By experiment, one obtains for Co (hexagonal, against alpha-Fe, absorber convention, 57Fe probe at Co site, for Fe) an isomer shift of 0.01 mm/s.
By experiment, one obtains for SmCo3FeB (6i site, relative to RhFe, for Fe, 298 K) an isomer shift of -0.16 mm/s.